Measured properties

formula & method & density [g/cm³] \\
\hline
Ag0.51Dy3GeS7 (hexagonal, calculated from X-ray cell) & experiment & 5.795 \\
NaBi(MoO4)2 (I41/a, scheelite type) & experiment & 5.71 \\
Ca3Al2O6 (cubic) & experiment & 3.03 \\
C (graphite) & experiment & 2.33 \\
Ru (293 K) & experiment & 12.4 \\
Pt5Se4 (P21/c, X-ray density) & experiment & 12.98 \\
Sm6CoGe2S14 (hexagonal, X-ray density from lattice parameters) & experiment & 5.213 \\
Ho2O3 (cubic) & experiment & 8.415 \\
SiO2 (amorphous, fibre) & experiment & 2.19 \\
FeS & experiment & 4.76 \\
FePO4 (Pbca, ζ) & experiment & 2.663 \\
Co (cubic, 298 K) & experiment & 8.67 \\
Bi (vacuum distilled, 293 K) & experiment & 9.781 \\
H2O (hexagonal ice, 250 K) & experiment & 0.92 \\
Mg (specific gravity relative to water) & experiment & 1.75 \\
NaI (initial density of shock specimen) & experiment & 3.64 \\